Experimental results

As measured, Pb (Fm-3m, fcc, latent heat of sublimation) is found to have a cohesive energy of 46 kcal/mol.
As measured, Li (298 K) is found to have a cohesive energy of 36 kcal/mol.
As measured, Ag (sublimation enthalpy at 25 °C, 298 K) is found to have a cohesive energy of 68 kcal/mol.
As measured, Ag (sublimation enthalpy at 25 C, 298 K) is found to have a cohesive energy of 69 kcal/mol.
As measured, Hf (enthalpy of atomisation at 298 K, 298 K) is found to have a cohesive energy of 148 kcal/mol.
K (heat of sublimation) was studied experimentally, and its cohesive energy equals 22 kcal/mol.
As measured, C (heat of formation of monatomic gas) is found to have a cohesive energy of 172 kcal/mol.
As measured, Cr (heat of sublimation, 298 K) is found to have a cohesive energy of 88 kcal/mol.